composition & method & core-level binding energy [eV] \\
\hline
Ge (3d5/2, for Ge) & experiment & 29.39 \\
SrO2 (O 1s, for O) & experiment & 531 \\
Cu3Au (4f5/2, for Au) & experiment & 87.4 \\
TiN (Ti 2p3/2, for Ti) & experiment & 455.2 \\
In2O3 (In photoelectron line, for In) & experiment & 444.7 \\
Ca (2p3/2, relative to Fermi level, for Ca) & experiment & 346.6 \\
Eu (3d3/2, for Eu) & experiment & 1158.6 \\
AlF1.9(OH)1.1(H2O)1 (powder, pyrochlore, F 1s, main component, charge reference C 1s 285 eV, for F) & experiment & 687.1 \\
Na (1s, metal, for Na) & experiment & 1071.7 \\
FeP3 (2p3/2, for P) & experiment & 129.7 \\
Ca (2p, for Ca) & experiment & 346.3 \\
Ru (L3 edge (2p3/2), for Ru) & experiment & 2837.9 \\
Ni (film, 2p1/2, brush-plated, for Ni) & experiment & 869.3 \\
Ra (4p1/2, for Ra) & experiment & 1058 \\
Re (O3, for Re) & experiment & 35 \\
K2PdBr4 (3d5/2, for Pd) & experiment & 337.9 \\
Ca (M2,3, for Ca) & experiment & 26 \\
CuFeO2 (polycrystal, delafossite, 2p1/2, for Cu, 298 K) & experiment & 952 \\
Cs (M3, for Cs) & experiment & 998 \\
Al (film, Al 2p, sputtered film under native oxide, for Al) & experiment & 72.92 \\
KBF4 (3s, charging-corrected, relative to vacuum, for K) & experiment & 38.8 \\
CeF4(H2O) (3d5/2, Ce(IV) signal, relative to vacuum level, for Ce) & experiment & 907.6 \\
KNiF3 (2p3/2, for Ni) & experiment & 859 \\
Fe (2p3/2, metallic state, for Fe) & experiment & 707 \\
B (B 1s, referenced to C 1s at 285.0 eV, for B) & experiment & 187.8 \\
CrI3 (2p3/2, for Cr) & experiment & 576.7 \\
Si (Si 2p, for Si) & experiment & 99.8 \\
CuS (Cu 2p3/2, lower of two peaks, C 1s = 285 eV reference, for Cu) & experiment & 932.7 \\
Lu (5p3/2, for Lu) & experiment & 26.7 \\
Cu2ZnSnS4 (film, 2p1/2, PLD film, annealed, for Zn) & experiment & 1046 \\
As (3s1/2, for As) & experiment & 204 \\
Os (M4 (3d3/2), for Os) & experiment & 2031 \\